Q: What melting point has been measured for PdS?
A: 950 °C.

Q: What melting point has been measured for Ti?
A: 1663 °C.

Q: What melting point has been measured for NHF2 (solid, triple point)?
A: -124 °C.

Q: What melting point has been measured for P (yellow (white) phosphorus)?
A: 44.2 °C.

Task: give the experimental result for Fe (bcc).
Answer: melting point 1528 °C

Q: What melting point has been measured for PbF2 (Fm-3m, β, fluorite)?
A: 830 °C.

Q: What melting point has been measured for TiC (fcc)?
A: 3160 °C.

Q: What melting point has been measured for Al2O3 (R-3c, corundum)?
A: 2020 °C.

Q: What melting point has been measured for COS?
A: -138.9 °C.

Task: give the experimental result for Rb3Al2F9 (incongruent).
Answer: melting point 560 °C

Q: What melting point has been measured for MoB2?
A: 2280 °C.

Q: What melting point has been measured for Dy(NO3)3(H2O)5 (melts in its water of hydration)?
A: 88.6 °C.

Q: What melting point has been measured for Pb4Sb6S13 (incongruent)?
A: 582 °C.

Q: What melting point has been measured for Be17Nb2 (hR19)?
A: 1800 °C.

Q: What melting point has been measured for K2NO3OH?
A: 236.5 °C.

Q: What melting point has been measured for Pu?
A: 638 °C.

Task: give the experimental result for Ge.
Answer: melting point 945 °C

Q: What melting point has been measured for AlB2 (hexagonal, incongruent, peritectic)?
A: 975 °C.

Q: What melting point has been measured for SCl2?
A: -123 °C.

Task: give the experimental result for PbI2.
Answer: melting point 403 °C

Task: give the experimental result for P (molecular P4 form).
Answer: melting point 44.2 °C

Q: What melting point has been measured for Rh4Si5 (incongruent (peritectic))?
A: 1030 °C.

Task: give the experimental result for BaSO4.
Answer: melting point 1512 °C

Q: What melting point has been measured for Na5Eu9F32?
A: 1091 °C.